## Pd ((111) face, for CH4)
Measured results
heat of adsorption: 0.17 eV

## W (for Cs)
Measured results
heat of adsorption: 2.83 eV

## Pd ((111) face, for H)
Measured results
heat of adsorption: 0.45 eV

## W (binding energy of single adsorbed atoms, for Ba)
Measured results
heat of adsorption: 3.8 eV

## MgO ((100) face, for CO)
Measured results
heat of adsorption: 0.14 eV

## Ni (for CH4)
Measured results
heat of adsorption: 0.17 eV

## Ta (coiled Ta tube, from Frenkel relation, for Br, 2073 K)
Measured results
heat of adsorption: 2.5 eV

## W ((112) face, single adatom binding energy, derived from desorption field relative to W adatom, for Ta)
Measured results
heat of adsorption: 7.1 eV

## NaCl ((100) face, single adatom, from nucleation-model analysis, for Au)
Measured results
heat of adsorption: 0.49 eV

## W (desorption heat of Cs atoms, for Cs)
Measured results
heat of adsorption: 2.8187 eV